Another example is RbPb2Nb3O10, with an energy gap of about 2.6 eV.

It takes 1.33 eV to lift an electron across the energy gap of CuPbAsS3.